Measured properties

[experimental] Cd(NO3)2(H2O)4: heat of fusion = 32.6 kJ/mol
[experimental] Ti: heat of fusion = 15.48 kJ/mol
[experimental] Bi (at the melting point): heat of fusion = 11.3 kJ/mol
[experimental] B2H6 (monoclinic): heat of fusion = 4.44 kJ/mol
[experimental] Mo: heat of fusion = 35.6 kJ/mol
[experimental] MgI2 (P-3m1): heat of fusion = 29.29 kJ/mol
[experimental] Sm: heat of fusion = 8.9 kJ/mol
[experimental] Ta2O5: heat of fusion = 120 kJ/mol